Reported measurements

compound, source, elastic constant C11 [GPa]
Cu, experimental, 170.2
Nb0.755Sn0.245 (300 K), experimental, 253.8
"Ti0.615V0.385 (Im-3m, β (bcc))", experimental, 148.96
"Ti0.7163Cr0.2837 (bcc, brine quenched)", experimental, 159.1
ZnTe (cubic), experimental, 72.2
GaN (hexagonal), experimental, 377
TiC, experimental, 515
AgCl (160 K), experimental, 67.55
H2O (hexagonal ice), experimental, 13.9
CaMoO4 (293 K), experimental, 144
"TiN (film, cubic single-crystal film)", experimental, 625
Cu (298 K), experimental, 171